Experimental results

composition, source, unit cell
Ca2Al(AlSi3O10)(OH)2 (prehnite), measured, "a = 4.65 Å, b = 5.49 Å, c = 18.52 Å"
"Mn2SnO4 (Fd-3m, spinel, stoichiometric preparation)", measured, a = 8.879 Å
ZrO2 (monoclinic), measured, "a = 5.14 Å, b = 5.2 Å, c = 5.3 Å"
"Sr(Sr0.5Os0.5)O3 (perovskite type, tetragonal)", measured, "a = 8.32 Å, c = 8.12 Å"
"NH4ClO4 (F-43m, cubic HO5, high-temperature phase, above 240 C)", measured, a = 7.7 Å
"CaNi5H6.2 (powder, δ, hexagonal)", measured, "a = 5.35 Å, c = 4.256 Å"
"Cu3PS2Se2 (powder, orthorhombic)", measured, "a = 7.488 Å, b = 6.499 Å, c = 6.231 Å"
ZnIn2S4 (polytype VI_a), measured, c = 74.04 Å
I2 (A14 (orthorhombic)), measured, "a = 4.774 Å, b = 7.25 Å, c = 9.772 Å"
"SmNi4B (P6/mmm, 298 K)", measured, a = 5.03 Å
"Mg1.6Fe0.8V0.6O4 (Fd-3m, spinel, slowly cooled)", measured, a = 8.383 Å
"VSe (P63/mmc, NiAs type, composition may deviate from nominal)", measured, "a = 3.58 Å, c = 5.98 Å"
Mn (γ), measured, a = 3.854 Å
"LiC3 (P63/mmc, metastable, ball-milled)", measured, "a = 4.3 Å, c = 7.4 Å"
"CaAl2(PO4)2F2 (abuite, orthorhombic)", measured, "a = 11.818 Å, b = 11.993 Å, c = 4.687 Å"
LuH0.205 (300 K), measured, "a = 3.527 Å, c = 5.607 Å"
La2O2S (hexagonal), measured, "a = 4.062 Å, c = 6.943 Å"
"Cu8GeSe6 (β, hexagonal, 350 K)", measured, "a = 7.3 Å, c = 11.768 Å"
"UGe3 (Pm-3m, Cu3Au type (L1_2))", measured, a = 4.206 Å
"Zn0.65Ge0.35Co0.7Mn1.3O4 (Fd-3m, spinel)", measured, a = 8.395 Å
"Sn10In14P22I8 (Pm-3n, type I clathrate)", measured, a = 11.045 Å
Al2(OH)3PO4 (augelite), measured, "a = 13.12 Å, b = 7.99 Å, c = 5.07 Å"
CoO (face-centred cubic), measured, a = 4.25 Å
Mn2SnS4 (orthorhombic), measured, a = 7.407 Å
"NbTe4 (P4cc, average unmodulated substructure)", measured, "a = 6.499 Å, c = 6.837 Å"
"Ga7Rb (R-3m, hR16)", measured, "a = 6.6 Å, c = 28.563 Å"
"Ti3AlC2 (P63/mmc, polycrystal, 312 MAX phase)", measured, "a = 3.078 Å, c = 18.579 Å"
Pb8Al4Si8O20(SO4)2(CO3)4(OH)8 (kegelite), measured, "a = 21.04 Å, b = 15.55 Å, c = 8.986 Å"
"ZnIn2S4 (R3m, (III)a layered polytype, 300 K)", measured, "a = 3.85 Å, c = 37.02 Å"
La2S3 (α), measured, c = 4.149 Å
"Al4Sr (I4/mmm, tetragonal)", measured, c = 11.1 Å
"Al2Si2O5(OH)4 (kaolinite, triclinic, P1 cell)", measured, "a = 5.158 Å, b = 8.942 Å, c = 7.397 Å"